Laboratory data

composition	Debye temperature (lab-measured) [K]
W (mostly from low-temperature calorimetry)	400
Ba0.075Sr0.025Yb0.1Co4Sb12 (Im-3, polycrystal, filled skutterudite, 99.4% dense, ball milled and hot pressed, elastic, 298 K)	327
KTaO3	311
BN (adamantine)	1750
Ba8Pd3.8Ge42.2 (diffraction)	265
K (from heat capacity at T near the Debye temperature, calorimetric)	99
Pd (from specific heat at half the Dulong-Petit value, calorimetric)	275
Ga (calorimetric, 0 K)	317